Researchers measured Ba (enthalpy of atomization at 298 K, 298 K) and found that its cohesive energy is 42.5 kcal/mol.
Researchers measured Ba (enthalpy of sublimation at 298 K, 298 K) and found that its cohesive energy is 42.8 kcal/mol.
When Pd (enthalpy of atomisation at 298 K, 298 K) is measured, the cohesive energy is 91 kcal/mol.
Researchers measured K (atomisation enthalpy at 298 K, 298 K) and found that its cohesive energy is 21.51 kcal/mol.
Researchers measured Ir (300 K) and found that its cohesive energy is 159 kcal/mol.
Researchers measured Be (standard enthalpy of formation of gaseous atoms) and found that its cohesive energy is 78.3 kcal/mol.
Researchers measured Zn (sublimation enthalpy at 298 K, 298 K) and found that its cohesive energy is 30 kcal/mol.
Researchers measured AlI3 (298 K) and found that its cohesive energy is 209 kcal/mol.